[experimental] AgAsS2 (R-3, trechmannite): unit cell = a = 13.98 Å, c = 9.12 Å
[experimental] GeSb2Te4 (stable, layered, 873 K): unit cell = c = 41.69 Å
[experimental] LiInSe2 (orthorhombic wurtzite-type, yellow, as-grown crystal): unit cell = a = 7.19 Å, b = 8.41 Å, c = 6.79 Å
[experimental] Pb2Hf1.5Te0.5O6.5 (Fd-3m, pyrochlore): unit cell = a = 10.71 Å